The bandgap of (TaSe4)2I is around 0.26 eV. $E_g$(KTaO3 (perovskite)) = 3.57 eV. La3TaO7 has a bandgap of 4.6 eV. For LaTaON2, the bandgap is approximately 2.0 eV.